Measured properties

In the laboratory, ErFe2H3.9 (powder) shows a unit cell of a = 7.828 Å.

According to lab measurements, MoSi2 (P6222, C40) has a unit cell of a = 4.613 Å.

According to lab measurements, Rh3Sn2 (P63/mmc, Ni2In type) has a unit cell of a = 4.34 Å, c = 5.553 Å.

According to lab measurements, MgCa4Al4(PO4)6(OH)4(H2O)12 (montgomeryite, monoclinic) has a unit cell of c = 6.25 Å.